By experiment, one obtains for Ba2Ti9O20 (at microwave frequencies) a static permittivity of 38.

Measurements on H2O (P63/mmc, ice Ih, 223.15 K) yield a static permittivity of 115.

Measurements on Zr0.65Ti0.35O2 (amorphous, film, at 1 MHz) yield a static permittivity of 47.

Measurements on Pb0.72La0.28Ti0.93O3 (film, 1 kHz-1 MHz, low field) yield a static permittivity of 2000.